[measured] Zn4O(PO4)2 (at 589 nm, middle principal value): refractive index = 1.656
[measured] CaSO4(H2O)0.5 (at 589 nm, hemihydrate, greatest principal value): refractive index = 1.583
[measured] LiTbF4 (at 442 nm, 300 K): refractive index = 1.481
[measured] CaBe2(PO4)2 (at 589 nm, hurlbutite, least principal value): refractive index = 1.595